- SrMn0.915Fe0.085O2.979 (R-3m, 15R): unit cell (experimental) a = 5.45 Å, c = 33.8 Å
- Fe (Im-3m, δ, bcc, 1698 K): unit cell (experimental) a = 2.94 Å
- SnP2O3Cl8: unit cell (experimental) a = 9.42 Å, b = 10.68 Å, c = 8.42 Å
- NdMo6Se8 (R-3, rhombohedral, hexagonal axes): unit cell (experimental) a = 9.47 Å, c = 11.93 Å
- Bi2NdTi1.5W0.5O9 (powder, orthorhombic Aurivillius m=2): unit cell (experimental) a = 5.4 Å, b = 5.39 Å, c = 24.84 Å
- InP (F-43m, zincblende, 77 K): unit cell (experimental) a = 5.87 Å
- Sr(Na0.25Ta0.75)O3 (perovskite): unit cell (experimental) a = 4.05 Å
- Ar (P63/mmc, β (hcp, Mg type)): unit cell (experimental) a = 3.76 Å, c = 6.14 Å
- CaS2O6(H2O)4: unit cell (experimental) a = 12.41 Å, c = 18.72 Å
- BaNiO3 (P63mc): unit cell (experimental) c = 4.83 Å
- CrHfSi (Co2Si type): unit cell (experimental) a = 6.69 Å, b = 3.54 Å, c = 7.76 Å
- RbVF4 (β, orthorhombic, 298 K): unit cell (experimental) a = 7.61 Å, b = 7.55 Å, c = 6.26 Å
- Cu2S (chalcocite, orthorhombic): unit cell (experimental) a = 11.85 Å, b = 27.33 Å, c = 13.5 Å
- NpAl2 (Fd-3m, C15): unit cell (experimental) a = 7.79 Å
- Cu2CdSiSe4 (α, orthorhombic): unit cell (experimental) a = 7.99 Å
- NbAs (tetragonal): unit cell (experimental) a = 3.45 Å, c = 11.68 Å
- MgBr2(H2O)6 (monoclinic): unit cell (experimental) a = 10.29 Å, b = 7.33 Å, c = 6.21 Å
- SnMo6Se6 (M2Mo6X6 type, hexagonal, Sn content approximately 1): unit cell (experimental) a = 8.44 Å, c = 4.49 Å
- Cu2S (orthorhombic): unit cell (experimental) a = 11.85 Å, b = 27.33 Å, c = 13.5 Å
- HgO (montroydite): unit cell (experimental) a = 5.52 Å, b = 6.61 Å, c = 3.52 Å
- Nd16Mg96Ni12 (Mg24Nd4Ni3 type): unit cell (experimental) a = 15.34 Å, b = 21.68 Å, c = 9.49 Å
- Gd0.9Rh4Sb10.2Sn1.8 (Im-3, filled skutterudite): unit cell (experimental) a = 9.27 Å
- Sn0.95Mn0.05O2 (P42/mnm, film, rutile, sol-gel film on FTO glass, annealed at 400 C): unit cell (experimental) a = 4.76 Å
- Na4MgSi2Se6 (monoclinic): unit cell (experimental) a = 7.64 Å, b = 11.87 Å, c = 7.05 Å
- TlBa2Ca2Cu3O9 (Tl-1223, nominal formula): unit cell (experimental) a = 3.85 Å, c = 15.87 Å
- Na5Zr2F13 (monoclinic, low-temperature form): unit cell (experimental) a = 11.62 Å, b = 5.49 Å, c = 8.44 Å
- SrFe12O19 (P63/mmc, magnetoplumbite, along c): unit cell (experimental) c = 23.08 Å
- Mn2GeS4 (olivine): unit cell (experimental) a = 12.8 Å, b = 7.45 Å, c = 6.03 Å
- CrSi (P213, powder, cubic T^4_1): unit cell (experimental) a = 4.61 Å
- Sm2O3 (P-3m1, A-type, Zr-stabilised, not pure Sm2O3): unit cell (experimental) a = 3.78 Å, c = 5.94 Å
- Na2Ta8O21 (orthorhombic): unit cell (experimental) a = 12.43 Å, b = 37.29 Å, c = 3.9 Å
- Al2O3 (η): unit cell (experimental) a = 7.91 Å